Values from experiment

SiO (amorphous, film, at 190.7 nm) was studied experimentally, and its extinction coefficient equals 0.73.
As measured, Au (film, at 200 nm, 298 K) is found to have an extinction coefficient of 0.92.
MoSi2 (I4/mmm, at 590.4 nm, C11b, in the basal plane) was studied experimentally, and its extinction coefficient equals 2.1.
Ag (at 589 nm) was studied experimentally, and its extinction coefficient equals 3.4.
CdTe (at 413.3 nm) was studied experimentally, and its extinction coefficient equals 0.86.
Al0.804Ga0.196As (at 206.6 nm, pseudo-optical function, no surface overlayer correction) was studied experimentally, and its extinction coefficient equals 2.4.
As measured, Fe (at 10600 nm, 298 K) is found to have an extinction coefficient of 27.
Si (film, at 780 nm, approximate value) was studied experimentally, and its extinction coefficient equals 0.03.
W (at 436 nm) was studied experimentally, and its extinction coefficient equals 2.5.
CdSe (at 633 nm, along c) was studied experimentally, and its extinction coefficient equals 0.29.
Al (at 200 nm) was studied experimentally, and its extinction coefficient equals 2.2.
SnTe (at 632.8 nm) was studied experimentally, and its extinction coefficient equals 5.3.
InSb (at 620 nm, 300 K) was studied experimentally, and its extinction coefficient equals 1.8.
As measured, PbSe (at 10420 nm) is found to have an extinction coefficient of 0.0012.
As measured, Cu (at 650 nm, bulk copper) is found to have an extinction coefficient of 3.9.
As measured, ZrSi2 (film, at 619.9 nm, polycrystalline film) is found to have an extinction coefficient of 3.1.